Measured properties

Q: What activation energy of diffusion has been measured for Au (for Au)?
A: 183.1 kJ/mol.

Task: give the experimental result for CsCl (for Cs, 760 to 880 K).
Answer: activation energy of diffusion 134 kJ/mol

Q: What activation energy of diffusion has been measured for Al (for Zr, 828 to 913 K)?
A: 218.1 kJ/mol.

Task: give the experimental result for In (for Ag, 300 to 420 K).
Answer: activation energy of diffusion 48.2 kJ/mol

Task: give the experimental result for Ag3Sn (polycrystal, for Sn, 473 to 673 K).
Answer: activation energy of diffusion 95.5 kJ/mol

Task: give the experimental result for Ni (Fm-3m, fcc, for H).
Answer: activation energy of diffusion 36 kJ/mol

Q: What activation energy of diffusion has been measured for Y2O3 (C-type, self-diffusion, undoped, for O)?
A: 191 kJ/mol.

Q: What activation energy of diffusion has been measured for CaCO3 (R-3c, calcite, in CO2/H2O, for C, along c, 773 to 1073 K)?
A: 364 kJ/mol.

Q: What activation energy of diffusion has been measured for InPd (polycrystal, for Pd, 996 to 1327 K)?
A: 243 kJ/mol.

Task: give the experimental result for Nb0.05Zr0.95 (polycrystal, for Zr, 1473 to 1773 K).
Answer: activation energy of diffusion 169.6 kJ/mol

Q: What activation energy of diffusion has been measured for Ni (for W)?
A: 321 kJ/mol.

Task: give the experimental result for Si (interstitial O, for O, 1303 K).
Answer: activation energy of diffusion 246 kJ/mol

Task: give the experimental result for Al2O3 (polycrystal, MgO-doped, inferred from creep, for Al).
Answer: activation energy of diffusion 577 kJ/mol

Q: What activation energy of diffusion has been measured for TiAl (P4/mmm, gamma, L1_0, for In, in the basal plane)?
A: 248 kJ/mol.

Task: give the experimental result for In0.3Pb0.7 (polycrystal, for Ag, 403 to 523 K).
Answer: activation energy of diffusion 39.3 kJ/mol

Q: What activation energy of diffusion has been measured for Cu (Fm-3m, fcc, for Cu)?
A: 198 kJ/mol.